## Pt (fcc, commercial purity)
Measured results
Young's modulus: 168 GPa

## Ni (99.7% purity, 673 K)
Measured results
Young's modulus: 190.25 GPa

## Cu50Ti50 (amorphous)
Measured results
Young's modulus: 98.6 GPa

## SiC (ceramic, density 3.10 g/cm3)
Measured results
Young's modulus: 393 GPa